Measured properties

ZnSe (F-43m, zincblende, 293 K) by measurement -> linear thermal expansion coefficient 6.9 10⁻⁶/K
HfMg(WO4)3 (orthorhombic, approximate mean linear, 298 to 1073 K) by measurement -> linear thermal expansion coefficient -2 10⁻⁶/K
CaCO3 (R-3c, calcite, along c, 298 K) by measurement -> linear thermal expansion coefficient 25 10⁻⁶/K
B4C (mean from room temperature to an upper limit within 100-390 C) by measurement -> linear thermal expansion coefficient 3 10⁻⁶/K